Measured properties

NbO2 (P42/mnm, rutile, along c, 1173 K) | experimental | linear thermal expansion coefficient 24.5 10⁻⁶/K